Reported measurements

formula & method & core-level binding energy [eV] \\
\hline
Ta (4d5/2, for Ta) & experiment & 226.4 \\
PbZrO3 (film, Pb 4f7/2 (lower-energy peak of doublet), film not fully crystallised, for Pb) & experiment & 138.6 \\
Co30Cr20Ni20Mo20Ti10 (film, 2p3/2, C 1s set to 284.6 eV, for Ni) & experiment & 852.7 \\
BaMnO3 (powder, 2H hexagonal perovskite, O 1s, lattice oxygen component; minor secondary phases present, for O) & experiment & 528.9 \\
Cu (film, fcc, 3s, wide survey spectrum, electroless coating, for Cu) & experiment & 123 \\
GeO2 (film, Ge 2p3/2, thin surface oxide on Ge, for Ge) & experiment & 1221 \\
Ir (O3, for Ir) & experiment & 51 \\
MgO (2p, for Mg) & experiment & 50.81 \\
Co (2p3/2, for Co) & experiment & 778.1 \\
Al (L1 (2s), for Al) & experiment & 117.7 \\
TiN (film, Ti 2p1/2, fitted component of mixed oxynitrided surface layer, for Ti) & experiment & 460.61 \\
Sm2O3 (4f, ionization energy from vacuum level, main peak, for Sm) & experiment & 13.7 \\
Cr2O3 (α, Cr 2p3/2, C 1s reference at 284.8 eV, for Cr) & experiment & 576.3 \\
V (L1 (2s), for V) & experiment & 628.2 \\
B2O3 (O 1s, for O) & experiment & 533.2 \\
SiC (film, 1s, sputter-etched film, for C) & experiment & 283.2 \\